| formula | refractive index, lab-measured |
|---|---|
| NH4H2PO4 (at 486 nm, in the basal plane) | 1.5 |
| Si (at 1550 nm, 298 K) | 3.5 |
| Sr2SiO4 (Pnma, at 589 nm, orthorhombic, least principal value) | 1.7 |
| Tl0.97K0.03Al(SO4)2(H2O)12 (at 589 nm, alum, 283 to 296 K) | 1.5 |
| KCaAl3Si3O12(H2O)5 (P-1, at 589 nm, willhendersonite, least principal value) | 1.5 |
| LiNbO3 (at 633 nm, in the basal plane) | 2.3 |
| Tl3AsSe3 (at 5300 nm, in the basal plane, 298 K) | 3.3 |
| Rb2Fe(SO4)2(H2O)6 (at 656 nm, greatest principal value) | 1.5 |
| CaCO3 (R-3c, at 535 nm, calcite, Tl line, in the basal plane) | 1.7 |
| As2S3 (amorphous, at 4000 nm) | 2.4 |
| Na0.14Ca0.86Al1.86Si2.14O8 (at 589 nm, bytownite (plagioclase), natural mineral, minor K and Fe, least principal value) | 1.6 |
| As2S3 (film, near-IR) | 2.4 |
| InP (at 633 nm) | 3.5 |
| SiO2 (at 396 nm, quartz, right-handed circular component, light along optic axis, right-handed quartz, in the basal plane) | 1.6 |
| MnCO3 (R-3c, at 589 nm, rhodochrosite, in the basal plane) | 1.8 |
| Al2O3 (R-3c, at 1529.52 nm, sapphire, synthetic, in the basal plane, 297 K) | 1.7 |
| Al2SiO4F2 (at 589 nm, topaz, least principal value) | 1.6 |
| CaAl2(Al2Si2O10)(OH)2 (C2/c, at 589 nm, margarite, middle principal value) | 1.6 |
| HgS (optical region) | 2.9 |
| KAlSiO4 (at 589 nm, kalsilite, along c) | 1.5 |
| CuAl6(PO4)4(OH)8(H2O)4 (at 589 nm, turquoise, triclinic, least principal value) | 1.6 |
| CaTiSiO5 (average index) | 1.9 |
| InP (F-43m, sphalerite, far infrared, below TO phonon (static), 298 K) | 3.5 |
| MnHAsO4(H2O) (at 589 nm, krautite, middle principal value) | 1.6 |
| Ca2SiB5O9(OH)5 (at 589 nm, howlite, California specimen, middle principal value) | 1.6 |
| CdSe (at 10000 nm) | 2.5 |
| PbZn2(AsO4)2(H2O)2 (at 589 nm, helmutwinklerite, triclinic, least principal value) | 1.7 |
| Na3AlF6 (film, at 630 nm, electron-beam evaporated, 240 C bake) | 1.3 |
| NaBePO4 (at 535 nm, beryllonite, middle principal value) | 1.6 |
| CaCO3 (R-3c, at 656.3 nm, calcite, relative to air, along c, 291 K) | 1.5 |
| BeSO4(H2O)4 (at 752.5 nm, in the basal plane) | 1.5 |
| KFe3AlSi3O10(OH)2 (at 589 nm, annite, middle principal value) | 1.7 |